Reported measurements

Task: give the experimental result for SrSO4 (298 K).
Answer: standard entropy 121.7 J/(mol K)

Task: give the experimental result for Zn(OH)2 (298 K).
Answer: standard entropy 81.2 J/(mol K)

Q: What standard entropy has been measured for V3O5 (298 K)?
A: 154.91 J/(mol K).

Task: give the experimental result for Ca4Al2(SO4)(OH)12(H2O)3 (AFm, 298 K).
Answer: standard entropy 703.6 J/(mol K)

Q: What standard entropy has been measured for CoCl2 (298 K)?
A: 106.3 J/(mol K).

Q: What standard entropy has been measured for CrN (298 K)?
A: 38 J/(mol K).

Task: give the experimental result for Ho2O3 (cubic).
Answer: standard entropy 158 J/(mol K)

Q: What standard entropy has been measured for Ag2S (298 K)?
A: 146 J/(mol K).

Q: What standard entropy has been measured for Sn (white, 298 K)?
A: 51.4 J/(mol K).

Q: What standard entropy has been measured for Ni3C (298 K)?
A: 106.17 J/(mol K).

Task: give the experimental result for CdTe (298 K).
Answer: standard entropy 94.5 J/(mol K)

Q: What standard entropy has been measured for Fe2(SO4)3 (R-3, 298.15 K)?
A: 307.5 J/(mol K).

Task: give the experimental result for V2O4 (298 K).
Answer: standard entropy 101.7 J/(mol K)

Q: What standard entropy has been measured for LiH (298 K)?
A: 20.01 J/(mol K).

Q: What standard entropy has been measured for LaB6 (298 K)?
A: 83.16 J/(mol K).

Task: give the experimental result for MgF2 (tetragonal).
Answer: standard entropy 57 J/(mol K)

Q: What standard entropy has been measured for Pb(IO3)2?
A: 312.96 J/(mol K).

Task: give the experimental result for NaClO4 (298 K).
Answer: standard entropy 142.3 J/(mol K)

Task: give the experimental result for CuSO4(H2O)5 (298.15 K).
Answer: standard entropy 301.7 J/(mol K)

Q: What standard entropy has been measured for PbO (red, 298 K)?
A: 66.32 J/(mol K).

Task: give the experimental result for In2S3 (cubic).
Answer: standard entropy 164 J/(mol K)

Task: give the experimental result for ThRh3 (cubic, 298 K).
Answer: standard entropy 120.9 J/(mol K)

Q: What standard entropy has been measured for Mg2Al4Si5O18 (cordierite, 298 K)?
A: 406.9 J/(mol K).

Task: give the experimental result for MoO3 (orthorhombic, 298 K).
Answer: standard entropy 78 J/(mol K)